Values from experiment

composition	Debye temperature (experimental) [K]
Mo6Se8 (ceramic, Chevrel phase, nominal Mo6.3Se8 sample, calorimetric)	177
NdOs4As12 (Im-3, filled skutterudite, Debye plus Einstein term fit, calorimetric)	350
Ba8Pd3.9Si42.1 (type-I clathrate)	242
Cu (best overall fit to heat capacity data, calorimetric)	343
In (fit to specific heat at temperatures near the Debye temperature, calorimetric)	110
KCl (from heat capacity near T = half theta, calorimetric)	230
Sr (calorimetric, 0 K)	147
CrB2 (low temperature, acoustic modes only convention, calorimetric)	690
NaCl (Fm-3m, rocksalt, low-temperature limit, calorimetric)	321
RbBr (from low-temperature T^3 dependence, calorimetric)	131
Hf (low-temperature limit, calorimetric)	252
I (chosen to fit specific heat at 100-300 K, calorimetric, 100 to 300 K)	106
Sc0.756In0.244 (P63/mmc, D0_19, fit at 9.98 T, lowered by magnetic T^3 contribution, calorimetric)	290
Hg (solid, from elastic constants, elastic)	69
NaI (low-temperature T^3 limit, calorimetric)	164
Cs (Im-3m, bcc, from specific heat between θ/2 and θ, calorimetric)	45
Pu (low-temperature limit)	161
NaI (Fm-3m, NaCl structure, low-temperature limit, calorimetric, 0 K)	164
Ag (from specific heat at T near half the Debye temperature, calorimetric)	220
Ni (approximate value)	390
Na (from specific heat at half the Dulong-Petit value, calorimetric)	150
GaSb (cubic, 300 K)	269
K (calorimetric)	90
C (Fd-3m, diamond, approximate)	2000
Se	150
H2 (solid, para-hydrogen; from measurements near half the Debye temperature)	115
YBa2Cu4O8 (from specific heat at 100 K, electronic term subtracted, anharmonicity neglected, calorimetric, 100 K)	467
Ru (measured at about half the Debye temperature)	600
MnS (Fm-3m, NaCl structure, from measured elastic constants, elastic)	420
Ti0.5Mo0.5 (bcc)	390
Nb3Al (Pm-3n, A15)	283
Sr8Ga16Si30 (Pm-3n, clathrate type-I, calorimetric)	370